Reported measurements

According to lab measurements, Si (neutral-defect contribution to intrinsic diffusivity, for As) has an activation energy of diffusion of 3.44 eV.